Experimental results

MoPt | experimental | melting point 2100 °C
Pb3Bi2S6 (incongruent) | experimental | melting point 804 °C